Laboratory data

formula	hyperfine field (experimental) [T]
SmCo3B2 (printed as negative, for Co, 4.2 K)	0.11
FeOOH (feroxyhyte, for Fe, 77 K)	52
Fe7(Se0.85Te0.15)8 (A2 site, for Fe, 298 K)	19.8
Fe7S8 (monoclinic pyrrhotite, sextet 3 of 4, for Fe, 80 K)	31.1
Fe2O3 (maghemite, octahedral B site, well crystallized, for Fe, 298 K)	49.9
Fe3S4 (greigite, tetrahedral Fe(III) site, for Fe, 300 K)	31.3
GdAlO3 (saturation value, extrapolated to 0 K, for Gd, 0 K)	29.1
BaFe12O19 (ceramic, 4f1 tetrahedral site, for Fe)	49
Fe2.91Sn0.09O4 (powder, spinel, octahedral B2 site near Sn, 55 nm particles, for Fe, 78 K)	45.1
Fe (dilute Ru impurity in Fe, approximate value, for Ru)	50
ZnFe2O4 (spinel, tetrahedral A site, transferred field, approximate, for Zn, 4.2 K)	1
Fe3O4 (magnetite, below Verwey transition, B-site Fe3+ (I), no applied field, for Fe, 4.2 K)	52.2
Fe (α, for Fe, 298 K)	33.04
Fe2O3 (powder, maghemite, octahedral B site Fe3+; natural sample, for Fe, 80 K)	51.82
Fe (dilute impurity in iron host, for Po)	238
Fe0.5Cu0.5 (powder, fcc, average over field distribution, ball-milled nanocrystalline solid solution, for Fe, 78 K)	28.88